Values from experiment

formula, source, unit cell
"Ca10(PO4)6F1.5Cl0.5 (powder, apatite)", lab-measured, "a = 9.488 Å, c = 6.862 Å"
"Tb (α' orthorhombic, 200 K)", lab-measured, "a = 3.6 Å, b = 6.25 Å, c = 5.71 Å"